Measured properties

Task: give the experimental result for Ca2MgSi2O7 (akermanite, 298 K).
Answer: standard entropy 50 cal/(mol K)

Q: What standard entropy has been measured for Au (298.16 K)?
A: 11.318 cal/(mol K).

Task: give the experimental result for ZnO (298 K).
Answer: standard entropy 10.4 cal/(mol K)

Q: What standard entropy has been measured for Co9S8 (298 K)?
A: 110 cal/(mol K).

Task: give the experimental result for CaB6 (298 K).
Answer: standard entropy 18.47 cal/(mol K)

Q: What standard entropy has been measured for NaCl (298 K)?
A: 17.33 cal/(mol K).

Task: give the experimental result for Na (298 K).
Answer: standard entropy 12.23 cal/(mol K)

Q: What standard entropy has been measured for Fe (298 K)?
A: 6.52 cal/(mol K).

Task: give the experimental result for Ni (99.99% pure, 300 K).
Answer: standard entropy 7.175 cal/(mol K)

Q: What standard entropy has been measured for Be2C (298 K)?
A: 3.9 cal/(mol K).

Q: What standard entropy has been measured for MnTe (298 K)?
A: 22.4 cal/(mol K).

Task: give the experimental result for S (rhombic, 298 K).
Answer: standard entropy 7.6 cal/(mol K)

Task: give the experimental result for Pb4SiO6 (298 K).
Answer: standard entropy 77.6 cal/(mol K)

Task: give the experimental result for NbC0.702 (S(298.15 K) - S(0 K), zero-point entropy not included, 298.15 K).
Answer: standard entropy 7.63 cal/(mol K)

Task: give the experimental result for ZnBr2 (298 K).
Answer: standard entropy 32.81 cal/(mol K)

Q: What standard entropy has been measured for CsF (298 K)?
A: 21.1 cal/(mol K).

Task: give the experimental result for DyCl3(H2O)6 (heat capacity extrapolated from below about 260 K to 298 K, 298 K).
Answer: standard entropy 96.9 cal/(mol K)

Task: give the experimental result for NaAlSi3O8 (albite, 298 K).
Answer: standard entropy 50.2 cal/(mol K)

Task: give the experimental result for BeO (α, 298 K).
Answer: standard entropy 3.29 cal/(mol K)

Task: give the experimental result for Co(OH)2 (β, derived from formation enthalpy and solubility free energy, 298 K).
Answer: standard entropy 22.3 cal/(mol K)

Task: give the experimental result for NiTi (Pm-3m, CsCl type, 298 K).
Answer: standard entropy 12.7 cal/(mol K)

Q: What standard entropy has been measured for Al (face-centered cubic)?
A: 6.789 cal/(mol K).

Task: give the experimental result for KCl (sylvite, 298.15 K).
Answer: standard entropy 19.7 cal/(mol K)

Task: give the experimental result for Ag2SeO3 (298 K).
Answer: standard entropy 55 cal/(mol K)

Task: give the experimental result for TiO2 (nonstoichiometric compound, 298 K).
Answer: standard entropy 12 cal/(mol K)

Task: give the experimental result for NbC (Fm-3m, NaCl type, 298 K).
Answer: standard entropy 8.38 cal/(mol K)

Task: give the experimental result for CaSO4 (soluble α, 298 K).
Answer: standard entropy 25.9 cal/(mol K)

Task: give the experimental result for VCl2 (P-3m1, CdI2 type, 298 K).
Answer: standard entropy 23.2 cal/(mol K)

Q: What standard entropy has been measured for BiF3 (298 K)?
A: 29.3 cal/(mol K).

Task: give the experimental result for HgS (black, 298 K).
Answer: standard entropy 19.9 cal/(mol K)

Q: What standard entropy has been measured for NiTe1.1 (298 K)?
A: 20.09 cal/(mol K).

Task: give the experimental result for Rb2SiO3 (298 K).
Answer: standard entropy 38.5 cal/(mol K)